Values from experiment

## SiO2 (amorphous, vitreous silica, initial slope, up to 0.5 GPa, 298 K)
Lab-measured results
pressure derivative of the bulk modulus: -6.2